For MoC0.5, the band gap is zero.

TlMo6S8 is a metallic conductor, and has no band gap.

NaMo6S8 is metallic, so its band gap is 0 eV.

NdMo6Se8 is a metallic conductor, and has no band gap.